Values from experiment

Experiments find that BaTiO3 (perovskite, cubic paraelectric to tetragonal ferroelectric) has a ferroelectric Curie temperature of 120 °C. Experiment gives (NH4)Fe(SO4)2(H2O)12 a ferroelectric Curie temperature of -185 °C. Experiments find that BaTiO3 (ceramic, dense nanostructured ceramic, 99.1 nm grains) has a ferroelectric Curie temperature of 106 °C. Experiment gives Bi0.51Pb0.49Ni0.255Ti0.745O3 (ceramic, approximate, at morphotropic phase boundary) a ferroelectric Curie temperature of 400 °C. Experiments find that BaTiO3 (perovskite, approximate, cubic-tetragonal transition) has a ferroelectric Curie temperature of 120 °C. Experiments find that K4Os(CN)6(H2O)3 has a ferroelectric Curie temperature of -2.4 °C. Experiment gives Pb(In0.12Mg0.14Nb0.4Ti0.34)O3 a ferroelectric Curie temperature of 184 °C. Experiments find that BaBi4Ti4O15 has a ferroelectric Curie temperature of 410 °C. Experiment gives K0.53Na0.47TiOPO4 a ferroelectric Curie temperature of 914 °C. Experiment gives GeTe a ferroelectric Curie temperature of 400 °C. Experiment gives PbMg0.3Nb0.6Ti0.1O3 (approximate, relaxor solid solution) a ferroelectric Curie temperature of 40 °C. Experiment gives RbTiOPO4 a ferroelectric Curie temperature of 829 °C. Experiments find that Pb0.9544Ge0.0456Te has a ferroelectric Curie temperature of -143 °C. Experiment gives BaTiO3 (perovskite) a ferroelectric Curie temperature of 120 °C. Experiment gives BaZr0.2Ti0.8O3 (permittivity maximum Tm, at 1 kHz) a ferroelectric Curie temperature of 32 °C. Experiments find that SbNbO4 has a ferroelectric Curie temperature of 410 °C. Experiments find that BaTiO3 (ceramic, Navy type IV ceramic) has a ferroelectric Curie temperature of 115 °C. Experiment gives Pb(Mg0.33Nb0.67)O3 (perovskite) a ferroelectric Curie temperature of -12 °C. Experiments find that BaTiO3 (cubic to tetragonal, on cooling) has a ferroelectric Curie temperature of 118.6 °C. Experiment gives Bi2WO6 (layer-structure oxide, ferroelectricity marked uncertain) a ferroelectric Curie temperature of 950 °C. Experiment gives K0.49Na0.49Li0.02NbO3 (ceramic, perovskite, textured, F001 98%) a ferroelectric Curie temperature of 439 °C. Experiments find that Sr4Yb2Fe2Nb8O30 (tungsten bronze type, approximate) has a ferroelectric Curie temperature of 10 °C. Experiments find that Pb(Sc0.5Ta0.5)O3 (well ordered B-site cations after long annealing, first-order transition) has a ferroelectric Curie temperature of 13 °C. Experiment gives Na0.475K0.475Li0.05Nb0.95Ta0.05O3 (ceramic) a ferroelectric Curie temperature of 420 °C.